composition, source, bond length [Å]
"CaCO3 (Pnma, aragonite, shorter of two C-O distances, for C-O)", measured, 1.3